Reported measurements

K0.6Nb2F6 (orthorhombic hexagonal-tungsten-bronze type) | experimental | unit cell a = 7.54 Å, b = 13.06 Å, c = 7.75 Å
Sc4C3 (I-43d, anti-Th3P4 type) | experimental | unit cell a = 7.21 Å